Values from experiment

Task: give the experimental result for SiO2 (quartz, 0.005 cm thick, 293 K).
Answer: breakdown field 6 MV/cm

Task: give the experimental result for KF (at 1060 nm, optical breakdown, 30 ps Nd:YAG laser pulses).
Answer: breakdown field 8.34 MV/cm

Task: give the experimental result for SiC (P63mc, 6H, doping 1e17 cm-3, along c, 300 K).
Answer: breakdown field 3.2 MV/cm

Q: What breakdown field has been measured for GaAs (doping concentration 1e17 cm-3)?
A: 0.4 MV/cm.

Task: give the experimental result for Al2O3 (ceramic, 99.5% Al2O3, 3.90 g/cm3).
Answer: breakdown field 0.15 MV/cm

Task: give the experimental result for SiC (F-43m, 3C).
Answer: breakdown field 2.1 MV/cm

Task: give the experimental result for SiO2 (amorphous, film, thermal oxide on rough as-grown 3C-SiC, lowered by surface roughness).
Answer: breakdown field 3.3 MV/cm

Q: What breakdown field has been measured for AlN (film, polycrystalline, MOMBE-grown at 400 C on GaN)?
A: 1.2 MV/cm.

Task: give the experimental result for SiO2 (amorphous, film, sputtered, self-healing breakdown).
Answer: breakdown field 6 MV/cm

Q: What breakdown field has been measured for SiO2 (amorphous, fused silica, thickness 0.1 to 0.25 mm)?
A: 5.4 MV/cm.

Q: What breakdown field has been measured for GaN (2H)?
A: 3 MV/cm.

Task: give the experimental result for Ta2O5 (film, 16 nm ECR-PECVD film on p-Si, 750 C O2 annealed, physical breakdown).
Answer: breakdown field 3.3 MV/cm

Q: What breakdown field has been measured for SiC (4H, along a)?
A: 2 MV/cm.

Q: What breakdown field has been measured for SiO2 (amorphous, film, approximate, high-quality deposited film)?
A: 8 MV/cm.

Q: What breakdown field has been measured for SiO2 (amorphous, film, 10 nm film, rapid thermal oxidation at 1150 C, average catastrophic breakdown)?
A: 15 MV/cm.

Task: give the experimental result for Al2O3 (ceramic, alumina, 298 K).
Answer: breakdown field 0.079 MV/cm

Task: give the experimental result for SiO2 (amorphous, film, thermal oxide grown on n-type 3C-SiC, 298 K).
Answer: breakdown field 8 MV/cm

Q: What breakdown field has been measured for BaTiO3 (film, evaporated film, high dissipation factor)?
A: 0.2 MV/cm.

Task: give the experimental result for BN (ceramic, AC).
Answer: breakdown field 0.61 MV/cm

Q: What breakdown field has been measured for GeO2 (film, wet anodic oxide on Ge, best value)?
A: 3.5 MV/cm.

Task: give the experimental result for KF (static (DC) field).
Answer: breakdown field 1.8 MV/cm

Q: What breakdown field has been measured for SiC (P63mc, 6H)?
A: 2.4 MV/cm.

Q: What breakdown field has been measured for SiO2 (amorphous, film, PECVD oxide on n-type 3C-SiC, MOS capacitor, wet O2 anneal 950 °C)?
A: 9.1 MV/cm.

Q: What breakdown field has been measured for BN (P63/mmc, hexagonal (h-BN), along c)?
A: 12 MV/cm.

Q: What breakdown field has been measured for SiO2 (amorphous, film)?
A: 13 MV/cm.

Q: What breakdown field has been measured for Ag0.94Bi0.02Nb0.988Sc0.02O3 (ceramic, antiferroelectric phase)?
A: 0.215 MV/cm.

Task: give the experimental result for BaTiO3 (dc, 0.02 cm thick, 298 K).
Answer: breakdown field 0.117 MV/cm

Q: What breakdown field has been measured for GaAs (film, low-temperature MBE-grown, As-rich)?
A: 0.5 MV/cm.

Task: give the experimental result for PbTiO3 (film, reactively sputtered).
Answer: breakdown field 2.3 MV/cm

Task: give the experimental result for HfO2 (film, reactively sputtered, 100-200 nm thick).
Answer: breakdown field 2.63 MV/cm

Task: give the experimental result for GaN.
Answer: breakdown field 2.5 MV/cm

Q: What breakdown field has been measured for SiO2 (amorphous, film, approximate, voltage ramp about 1 V/s, thickness dependent)?
A: 10 MV/cm.